Values from experiment

formula	diffusion prefactor D0 (experimental) [cm²/s]
KBr (for Br, 673 to 973 K)	30000
Tl (anisotropic, for Tl)	0.4
Nb (low-temperature branch, for H)	9e-05
Ti0.9Fe0.1 (for Nb, 1173 to 1523 K)	0.029
V (combined data from several sources, for C, 333 to 2098 K)	0.0088
Al2O3 (preannealed in air, for O)	270
KBr (for K, 743 to 1003 K)	0.01
Fe (polycrystal, α, for Fe, 911 to 1041 K)	28